- TiC (from decomposition into solid Ti and C, 298 K): formation enthalpy (experimental) -190.4 kJ/mol
- TlI: formation enthalpy (experimental) -124 kJ/mol